composition	Curie temperature (measured) [K]
TmCu3Fe4O12 (perovskite, ferrimagnetic, approximate)	240
LaFe11.6Si1.4 (polycrystal, ambient pressure)	191
HoOs2	9
NdFe11TiN	729
La1.2Sr1.8Mn2O7 (3D spin-ordering temperature)	121
La0.7Ca0.3MnO3 (ceramic, orthorhombic perovskite)	250
URh0.9Co0.1Ge	11.8
MnSi (P213, film, B20, polycrystalline film on Si(100), flash-lamp annealed)	43
RuSr2GdCu2O8 (1212 triple perovskite)	133
Y3Co3Ni10B2 (sample with YCo5 and YCo4B impurities)	170
Pr2Fe14B	569
MnSi0.992Ga0.008 (paramagnetic to helimagnetic transition)	33.5
Th6Mn23H23	355
La0.7Sr0.3Mn0.9Zn0.1O3	340
Gd0.4Dy0.6Ni5	31.5
Co1.2Ni0.8VO4 (Fd-3m, spinel)	182